| compound | unit cell, lab-measured |
|---|---|
| Bi8Se9 (R-3m) | a = 4.16 Å, c = 97.1 Å |